Laboratory data

- AgI (298 K): standard entropy (experimental) 114.2 J/(mol K)
- EuS (Fm-3m, rock-salt, 298 K): standard entropy (experimental) 95.8 J/(mol K)